Reported measurements

According to lab measurements, Te (4d3/2, from valence band top, for Te) has a core-level binding energy of 41.9 eV. In the laboratory, CeO2 (3d5/2, approximate, referenced to C 1s = 284.6 eV, for Ce) shows a core-level binding energy of 882.8 eV. In the laboratory, BiOCl (powder, 4f5/2, for Bi) shows a core-level binding energy of 164.4 eV. In the laboratory, Al2O3 (Al 2p, for Al) shows a core-level binding energy of 74 eV. In the laboratory, AlN (Al 2p, for Al) shows a core-level binding energy of 74.5 eV. In the laboratory, Ti (3p, for Ti) shows a core-level binding energy of 32.6 eV. According to lab measurements, K2NaPdF6 (2p1/2, for K) has a core-level binding energy of 295.9 eV. In the laboratory, AuAl2 (4f5/2, for Au) shows a core-level binding energy of 88.6 eV. According to lab measurements, Sc (2p3/2, apparently relative to vacuum level, for Sc) has a core-level binding energy of 402.15 eV. According to lab measurements, HfC (1s, for C) has a core-level binding energy of 281 eV. In the laboratory, Mo2O5 (3d3/2, for Mo) shows a core-level binding energy of 234.9 eV. According to lab measurements, ZrN (film, N 1s, fitted component in mixed oxide-nitride coating, after sputtering, for N) has a core-level binding energy of 397.9 eV. In the laboratory, Cr2O3 (1s, for O) shows a core-level binding energy of 530.7 eV. According to lab measurements, Li2Si2O5 (amorphous, Si 2p, main component, pristine glass, for Si) has a core-level binding energy of 102.1 eV. In the laboratory, Co3O4 (2p1/2, Co2+ component, C 1s at 284.3 eV, for Co) shows a core-level binding energy of 795.77 eV. According to lab measurements, KBr (3p3/2, for Br) has a core-level binding energy of 183.4 eV. In the laboratory, MoO3 (O 1s, average of database entries, for O) shows a core-level binding energy of 530.6 eV. In the laboratory, GeO2 (3d, for Ge) shows a core-level binding energy of 32.7 eV. According to lab measurements, TiO2 (film, 2p3/2, surface carrying Pt deposit, annealed in air at 450 C, for Ti) has a core-level binding energy of 458.8 eV. According to lab measurements, FeSO4 (S 2p, species identified in polymer transfer film, for S) has a core-level binding energy of 168.8 eV. In the laboratory, Tm (4s, for Tm) shows a core-level binding energy of 470.9 eV. In the laboratory, Cr2O3 (film, 2p1/2, native oxide on Co-Cr coating, for Cr) shows a core-level binding energy of 586.3 eV. In the laboratory, Mn (3p, for Mn) shows a core-level binding energy of 47 eV. In the laboratory, Eu (3p3/2 (M3), relative to Fermi level, for Eu) shows a core-level binding energy of 1484 eV.